KGaGeSe₄
Band gap: 2.32 eV

CuIn₅Se₈
Band gap: 1.32 eV